{"formula": "FeAs2 (Pnnm, marcasite/loellingite type, four of the six cation-anion bonds, for Fe-As, 298 K)", "source": "measured", "bond length [Å]": 2.362}